Measured properties

Q: What cohesive energy has been measured for Cr (enthalpy of atomization)?
A: 398 kJ/mol.

Task: give the experimental result for K (enthalpy of atomisation at 298 K, not 0 K, 298 K).
Answer: cohesive energy 89.62 kJ/mol

Task: give the experimental result for Hf (0 K).
Answer: cohesive energy 618.9 kJ/mol

Q: What cohesive energy has been measured for Mn (enthalpy of atomisation, 298 K)?
A: 281 kJ/mol.

Q: What cohesive energy has been measured for B (standard enthalpy of vaporization to monatomic gas at 298 K, 298 K)?
A: 560 kJ/mol.

Task: give the experimental result for Na (atomization enthalpy).
Answer: cohesive energy 107 kJ/mol

Task: give the experimental result for Th (enthalpy of atomization).
Answer: cohesive energy 575 kJ/mol

Q: What cohesive energy has been measured for Lu (sublimation enthalpy at 25 C, 298 K)?
A: 428.05 kJ/mol.